Laboratory data

- CoCl2: melting point (experimental) 720 °C
- Si2H6: melting point (experimental) -132 °C
- NaBH4 (melts with decomposition): melting point (experimental) 505 °C
- TiN (cubic (A1)): melting point (experimental) 2950 °C
- Cd: melting point (experimental) 321 °C
- MnSi: melting point (experimental) 1280 °C
- Cd2B2Se5 (incongruent): melting point (experimental) 950 °C
- LiErF4: melting point (experimental) 820 °C
- Sr3(AsO4)2: melting point (experimental) 1640 °C
- CuGaS2 (I-42d, chalcopyrite): melting point (experimental) 1200 °C
- Na5Cr3F14 (incongruent): melting point (experimental) 872 °C
- GeCl4 (solidification temperature): melting point (experimental) -50 °C
- Cu6As4S9 (sinnerite, incongruent): melting point (experimental) 489 °C
- Pb3SeO5 (incongruent): melting point (experimental) 755 °C
- Al2O3 (sapphire): melting point (experimental) 2030 °C
- HfC (approximate): melting point (experimental) 3890 °C